Measured properties

composition & method & formation enthalpy [kcal/mol] \\
\hline
NpCl4 (298 K) & experiment & -237 \\
GeO (amorphous) & experiment & -60.8 \\
CaS & experiment & -114 \\
PCl5 & experiment & -104.99 \\
CaAl4O7 (298 K) & experiment & -950.7 \\
Pr2O3 (298 K) & experiment & -436.8 \\
KH (Fm-3m, rock-salt) & experiment & -14.45 \\
NaO2 (298 K) & experiment & -62.5 \\
AgBr (stable final state of precipitate) & experiment & -23.4 \\
Ti5Si3 (298 K) & experiment & -138.6 \\
H2MoO4(H2O) (yellow, 298 K) & experiment & -331.4 \\
FeSiO3 (clinoferrosilite) & experiment & -286 \\
MoC0.651 (Mo3C2, 298 K) & experiment & -5.1 \\
CaSO4 (298.15 K) & experiment & -342.6 \\
Tb2O3 & experiment & -437 \\
Sb2O3 (II, octahedral, 298 K) & experiment & -166.6 \\
N2H6SO4 & experiment & -228.1 \\
Ca(OH)2 (CdI2 type, 298 K) & experiment & -235.8 \\
CrF4 (298 K) & experiment & -298 \\
VBr2 (CdI2 type, 298 K) & experiment & -83 \\
WO3 & experiment & -192.6 \\
KHg8 (298 K) & experiment & -25 \\
SrSO4 & experiment & -345.2 \\
RbOH(H2O) (298 K) & experiment & -177.8 \\
Fe2SiO4 (298 K) & experiment & -354.83 \\
YN (298 K) & experiment & -71 \\
ScN (Fm-3m, NaCl type, 298 K) & experiment & -75 \\
CaSO4 (298 K) & experiment & -338.48 \\
SiO2 (298 K) & experiment & -211 \\
MnI2 (298 K) & experiment & -59.3 \\
PuBr3 (298 K) & experiment & -187.2 \\
RbH (Fm-3m, rock-salt, 298 K) & experiment & -12 \\